Values from experiment

composition, source, second-harmonic coefficient [pm/V]
"Ag3AsS3 (at 10600 nm, proustite, d15)", measured, 10.8
"GaSe (P-6m2, d22)", measured, 54.4